{"formula": "Bi6As40S54 (amorphous, film, at 695 nm)", "source": "experimental", "refractive index": 2.9}
{"formula": "K2ZrSi2O7 (at 589 nm, khibinskite, greatest principal value)", "source": "experimental", "refractive index": 1.7}
{"formula": "PbCrO4Pb(OH)2 (at 589 nm, middle principal value)", "source": "experimental", "refractive index": 2.7}
{"formula": "Gd(BrO3)3(H2O)9 (at 589 nm, along c)", "source": "experimental", "refractive index": 1.6}
{"formula": "KCl (Fm-3m, at 706.52 nm, sylvite)", "source": "experimental", "refractive index": 1.5}
{"formula": "TlAl(SO4)2(H2O)12 (at 589 nm)", "source": "experimental", "refractive index": 1.5}
{"formula": "ThSiO4 (I41/amd, at 589 nm, α, zircon type (thorite), grown from tungstate melt, in the basal plane)", "source": "experimental", "refractive index": 1.8}
{"formula": "WSi2 (I4/mmm, at 400 nm, C11b, in the basal plane)", "source": "experimental", "refractive index": 3.8}